When Cu2O(SO4) (dolerophanite) is measured, the unit cell is a = 9.37 Å, b = 6.319 Å, c = 7.639 Å.
When Gd4I5C is measured, the unit cell is a = 18.587 Å, b = 3.978 Å, c = 8.561 Å.
Researchers measured FeTe2 (frohbergite) and found that its unit cell is a = 5.28 Å, b = 6.26 Å, c = 3.85 Å.
When Cr(NH3)5Cl3 is measured, the unit cell is a = 13.441 Å, b = 10.504 Å, c = 6.755 Å.
When Tm (P63/mmc, hcp, 298 K) is measured, the unit cell is a = 3.54 Å, c = 5.56 Å.
Researchers measured ZrB2 (P6/mmm, AlB2 type) and found that its unit cell is a = 3.168 Å, c = 3.528 Å.
Researchers measured Y2O2S (hexagonal) and found that its unit cell is a = 3.788 Å, c = 6.591 Å.
Researchers measured NaAlO2 (R-3m, α-NaFeO2 type) and found that its unit cell is a = 2.868 Å, c = 15.88 Å.
Researchers measured KCd(NO2)3 (perovskite, cubic or pseudocubic cell) and found that its unit cell is a = 5.325 Å.
When FeCr2S4 (Fd-3m, spinel) is measured, the unit cell is a = 9.995 Å.
When Ir (fcc) is measured, the unit cell is a = 3.831 Å.
When CuLa3SiS7 (hexagonal) is measured, the unit cell is a = 10.28 Å.
Researchers measured Na1.72Al10.66Li0.30O17 (R-3m, β" alumina) and found that its unit cell is a = 5.61 Å, c = 33.463 Å.
Researchers measured Al9N7O3 (27R) and found that its unit cell is a = 3.08 Å.
Researchers measured Ca(UO2)2(PO4)2(H2O)10.5 (H5_9) and found that its unit cell is a = 7 Å, c = 20.67 Å.
When SrB6 (Pm-3m, CaB6 type (D21)) is measured, the unit cell is a = 4.2 Å.